Reported measurements

formula & method & refractive index \\
\hline
Cs2SeO4 & experiment & 1.595 \\
CaF2 (Fm-3m, at 589 nm, fluorite, colourless synthetic crystal, possibly In-doped) & experiment & 1.44 \\
Na5Ti2(Si2O7)(PO4)O2 (P1, at 589 nm, lomonosovite, middle principal value) & experiment & 1.75 \\
SiO2 (quartz, at 3 GHz, in the basal plane, 295 K) & experiment & 2.105 \\
MgF2 (polycrystal, at 2000 nm) & experiment & 1.372 \\
Na4Mg2(SO4)4(H2O)5 (at 589 nm, loeweite, in the basal plane) & experiment & 1.49 \\
CaSi2O4(OH)2(H2O) (at 589 nm, okenite, middle principal value) & experiment & 1.536 \\
CdS (P63mc, at 589 nm, wurtzite, along c) & experiment & 2.519 \\
Al2O3 (film, at 550 nm, reactive low voltage ion plated, arc current 40 A, O2 pressure 20e-4 mbar) & experiment & 1.66 \\
Ca0.32Sr0.68SiO3 (at 589 nm, 75 wt% SrSiO3, least principal value) & experiment & 1.602 \\
MgSiO3 (at 589 nm, clinoenstatite, middle principal value) & experiment & 1.654 \\
HCaAsO4(H2O)2 (at 589 nm, least principal value) & experiment & 1.583 \\
Gd3Sc2Ga3O12 (at 1060 nm, cubic garnet) & experiment & 1.925 \\
KGa(SO4)2(H2O)12 (at 656.3 nm, alum) & experiment & 1.463 \\
Na4SnS4(H2O)18 (at 589 nm, middle principal value) & experiment & 1.6485 \\
Na2Cr2O7(H2O)2 (monoclinic, single value) & experiment & 1.6994 \\
KNbO3 (at 1064.2 nm, point group mm2, greatest principal value) & experiment & 2.2574 \\
LiI(H2O)3 (P63/mmc, at 550 nm, hexagonal (H4_18), along c) & experiment & 1.625 \\
ZnSiF6(H2O)6 (R-3, at 589 nm, greatest principal value) & experiment & 1.3956 \\
Mo (at 1240 nm) & experiment & 1.94 \\
Be3Al2Si6O18 (at 589 nm, beryl, hydrothermal synthetic emerald, along c) & experiment & 1.57 \\
Fe2TiO5 (Cmcm, at 671 nm, pseudobrookite, least principal value) & experiment & 2.38 \\
GaP (at 540 nm, cubic -43m) & experiment & 3.4595 \\
CaMgPO4F (at 589 nm, isokite, natural mineral, about 1.6 wt% SrO, least principal value) & experiment & 1.59 \\